Reported measurements

LiAlSiO4 (β, four equal Li-O distances, for Li-O) | experimental | bond length 2 Å
MnSb (P63/mmc, NiAs type, for Mn-Sb) | experimental | bond length 2.8 Å
V4O7 (Magnéli, insulating phase, V3-V3 sites, insulating phase, for V-V, 120 K) | experimental | bond length 2.7 Å
P (approximate, for P-P) | experimental | bond length 2.2 Å
OsP2 (loellingite, four of the six metal-anion bonds, for Os-P, 298 K) | experimental | bond length 2.4 Å
YBa2Cu4O8 (Cmmm, Y-124, Cu1-O1 site pair, for Cu-O) | experimental | bond length 1.8 Å
Ba(N3)2 (P21/m, mean within second azide group, N(2) centre, for N-N) | experimental | bond length 1.2 Å
B2O3 (P31, powder, boron oxide-I, for B-O, 293 K) | experimental | bond length 1.4 Å